Reported measurements

[measured] CaF2 (adiabatic, 298 K): elastic constant C11 = 164.2 GPa